compound	saturation magnetisation (measured) [T]
Ho (along b, 4 K)	3.8
Fe2O3 (powder, γ, approximate saturation induction, acicular recording particles)	0.5
Lu3Fe5O12 (Ia-3d, garnet, 293 K)	0.17
CrBr3 (0 K)	0.34
Fe4N (film, 25 nm bottom layer of tunnel junction, 280 K)	2
Gd0.04Co0.96 (amorphous, film, evaporated film, 298 K)	1
Ni0.2Mg0.8Fe2O4 (Fd-3m, ceramic, spinel, slowly cooled (annealed), extrapolated to 0 K, 0 K)	0.17
CeFe11TiN1.6 (tetragonal)	1.4